Measurements on Co3O4 (spinel, tetrahedral Co2+ site, for Co, 4.2 K) yield an ordered moment of 3.3 μB.
Measurements on Ca3CoRhO6 (ordered trigonal prismatic Co site, for Co, along c) yield an ordered moment of 3.7 μB.
Measurements on TbSr2Cu2.69Mo0.31O7 (powder, for Tb) yield an ordered moment of 7 μB.
By experiment, one obtains for UAs (Fm-3m, NaCl type, extrapolated to 0 K, for U) an ordered moment of 2.2 μB.
Measurements on Y2Fe14B (average over six Fe sites, for Fe) yield an ordered moment of 2.3 μB.
By experiment, one obtains for CoO (for Co) an ordered moment of 3.8 μB.
By experiment, one obtains for BaNiF4 (approximate; moments along b axis, for Ni) an ordered moment of 2 μB.
By experiment, one obtains for CrPt3 (ordered alloy, for Cr, 300 K) an ordered moment of 2.2 μB.
Measurements on FeAs (Pnma, MnP type, double-helical spin order, for Fe) yield an ordered moment of 0.5 μB.
By experiment, one obtains for NdTiO3 (Pnma, perovskite, for Nd, 4 K) an ordered moment of 0.82 μB.
By experiment, one obtains for Mn0.725Cu0.275 (γ (tetragonal, fct), for Mn, 4.2 K) an ordered moment of 0.21 μB.
By experiment, one obtains for La0.95Ba0.05MnO3 (ferromagnetic component of canted structure, Pnma setting, for Mn, along b, 4.2 K) an ordered moment of 1 μB.
By experiment, one obtains for PrBa2Cu3O6.65 (Cu1 site, saturation, for Cu) an ordered moment of 0.1 μB.
By experiment, one obtains for UNi2Al3 (incommensurate modulated order, for U) an ordered moment of 0.24 μB.
Measurements on ErNi0.2Cu0.8Al (P-62m, polycrystal, ZrNiAl type, field-induced ferromagnetic order, in 1.2 T applied field, for Er, 1.5 K) yield an ordered moment of 6.8 μB.
By experiment, one obtains for MnSi (P213, cubic B20, helimagnetic ordered state, for Mn) an ordered moment of 0.4 μB.
Measurements on CuMnSb (F-43m, cubic, for Mn, 4.2 K) yield an ordered moment of 3.9 μB.
By experiment, one obtains for FeRh (ordered, ferromagnetic phase, approximate, for Fe) an ordered moment of 3.1 μB.
Measurements on Mn11Si19 (tetragonal, for Mn, 4.2 K) yield an ordered moment of 0.056 μB.
By experiment, one obtains for CuBrSr2Nb3O10 (powder, helical order, zero field, for Cu, 2 K) an ordered moment of 0.79 μB.
Measurements on CeAg2Si2 (for Ce) yield an ordered moment of 0.93 μB.
By experiment, one obtains for Sr2Fe0.9V0.1MoO6 (I4/m, powder, tetragonal double perovskite, Fe site with antisite Mo, moments refined along [110], for Fe, 4 K) an ordered moment of 3.5 μB.
By experiment, one obtains for YFe10V2 (I4/mmm, ThMn12 type, 8f site, for Fe, 4.2 K) an ordered moment of 1.5 μB.
By experiment, one obtains for YbCrO3 (Pnma, for Cr, 4.2 K) an ordered moment of 2.8 μB.